## CoAs2 (C18)
Experimental results
unit cell: a = 5.05 Å, b = 5.87 Å